InP (p-type, with Pd) by measurement -> Schottky barrier for holes 0.82 eV
AlSb (vacuum-cleaved surface, with Au, 298 K) by measurement -> Schottky barrier for holes 0.55 eV
SiC (P63mc, (0001) face, 4H, p-type, contact annealed at 300 C, ideality factor 1.29, with Au) by measurement -> Schottky barrier for holes 1.3 eV
Si (thick diode, with Ag) by measurement -> Schottky barrier for holes 0.47 eV
SiC (4H, with Ni, 573 K) by measurement -> Schottky barrier for holes 1.2 eV
GaN (p-type, chemically cleaned, air-exposed, with Pd) by measurement -> Schottky barrier for holes 1.5 eV
CuInSe2 (with Au) by measurement -> Schottky barrier for holes 0.6 eV
GaAs (with Ag, 300 K) by measurement -> Schottky barrier for holes 0.63 eV